Values from experiment

formula, source, Young's modulus [GPa]
"C (Fd-3m, film, diamond, nanocrystalline CVD film, 3-5 nm grains)", measured, 967
"Cu (along [110], 298 K)", measured, 130
"TiO2 (polycrystal, tetragonal, polycrystal average from single-crystal data, 293 K)", measured, 287
Li, measured, 12
CoAl, measured, 300
W (polycrystal), measured, 434
"Cu (electrolytic (ETP), typical value, 298 K)", measured, 120
"W (polycrystal, 298 K)", measured, 389